Reported measurements

## La0.9Nd0.1NbO4 (ceramic, microwave dielectric ceramic)
Measured results
static permittivity: 20

## Al2O3 (ceramic, substrate ceramic)
Measured results
static permittivity: 9.2

## SrTiO3 (tetragonal perovskite, 77 K)
Measured results
static permittivity: 1500

## Ti2O3 (corundum, approximate)
Measured results
static permittivity: 45

## CdTe (F-43m, zincblende)
Measured results
static permittivity: 9.4

## CuBr (F-43m, zincblende, 298 K)
Measured results
static permittivity: 8

## Ba3Ti5Nb6O28 (ceramic, at 5.4 GHz)
Measured results
static permittivity: 41

## Ba2LaTaO6 (ceramic, microwave frequency)
Measured results
static permittivity: 37

## ZnSe (below 20 Hz, 296 K)
Measured results
static permittivity: 9.2

## CdS (unclamped, in the basal plane)
Measured results
static permittivity: 9.3

## CsI (290 K)
Measured results
static permittivity: 6.5

## SiO2 (amorphous, silica glass, at 100 MHz, 293 K)
Measured results
static permittivity: 3.8

## BN (hexagonal, pyrolytic, at 4 GHz, in the basal plane, 1648 K)
Measured results
static permittivity: 5.2

## BaTiO3 (largest tensor component, ferroelectric)
Measured results
static permittivity: 2900

## HfO2 (film, 10 nm thick film, 298 K)
Measured results
static permittivity: 17

## Mg1.975Mn0.025SiO4 (ceramic, at microwave frequency)
Measured results
static permittivity: 6.7